Values from experiment

By experiment, one obtains for SiO2 (at 1946 nm, quartz, along c) a refractive index of 1.53. By experiment, one obtains for SiO2 (amorphous, film, at 546.1 nm, thermally grown oxide) a refractive index of 1.46. By experiment, one obtains for Th(NO3)4(H2O)5 (at 589 nm, least principal value) a refractive index of 1.512. Measurements on SiO2 (amorphous, at 587.6 nm, quartz amorphised by 60 GPa shock wave) yield a refractive index of 1.46. Measurements on (NH4)2HPO4 (at 589 nm, middle principal value) yield a refractive index of 1.51. Measurements on ZnSe (at 633 nm, 293 K) yield a refractive index of 2.5902. Measurements on TlBr (at 5000 nm) yield a refractive index of 2.35. By experiment, one obtains for FeAl2(SO4)4(H2O)22 (P2/m, at 589 nm, halotrichite, middle principal value) a refractive index of 1.486. Measurements on GaSb (at wavelength near the band-gap wavelength, 298 K) yield a refractive index of 4. Measurements on KF (long-wavelength limit, n infinity) yield a refractive index of 1.355. By experiment, one obtains for Au (at 58.4 nm) a refractive index of 1.07. Measurements on Cr (at 435.8 nm, polished bulk metal) yield a refractive index of 2.11. Measurements on AgI (at 486 nm) yield a refractive index of 2.2787. By experiment, one obtains for KLaSiO4 (at 589 nm, hexagonal, along c) a refractive index of 1.84. Measurements on Mg3B7O13Cl (Pca21, at 589 nm, boracite, orthorhombic, least principal value) yield a refractive index of 1.6622. By experiment, one obtains for Sb2S3 (film, near-IR) a refractive index of 2.7. By experiment, one obtains for MnWO4 (at 852.1 nm, middle principal value) a refractive index of 2.195. By experiment, one obtains for Be3Al2Si6O18 (at 589 nm, beryl, approximate, along c) a refractive index of 1.575. By experiment, one obtains for CaTiSiO5 (titanite, green light, greatest principal value) a refractive index of 2.064. Measurements on ZnS yield a refractive index of 2.27. By experiment, one obtains for CdGeAs2 (at 10600 nm, in the basal plane, 293 K) a refractive index of 3.5. Measurements on K2Mg2(SO4)3 (at 671 nm, langbeinite) yield a refractive index of 1.5323. By experiment, one obtains for SrTiO3 (at 5000 nm, cubic) a refractive index of 2.1205. By experiment, one obtains for SiC (P63mc, at 589 nm, 6H, along c) a refractive index of 2.6911. By experiment, one obtains for AlP (near band-gap wavelength) a refractive index of 3.03. By experiment, one obtains for Fe2(SO4)2O(H2O)7 (P-1, at 589 nm, amarantite, greatest principal value) a refractive index of 1.621. By experiment, one obtains for NH4AlF4 (at 589 nm) a refractive index of 1.4. Measurements on TlV(SO4)2(H2O)12 (at 589 nm) yield a refractive index of 1.514. Measurements on PbSiO3 (Pc, at 589 nm, alamosite, least principal value) yield a refractive index of 1.947. By experiment, one obtains for MnFe4(PO4)3(OH)5 (at 589 nm, frondelite) a refractive index of 1.88. Measurements on K2Mg(SO4)2(H2O)4 (C2/m, at 589 nm, leonite, middle principal value) yield a refractive index of 1.482. By experiment, one obtains for BaTiO3 (at 589 nm, biaxial crystal, middle principal value, 388 K) a refractive index of 2.46.